Experimental results

compound	heat of adsorption (experimental) [kJ/mol]
Ni (polycrystal, desorption heat, for H2)	89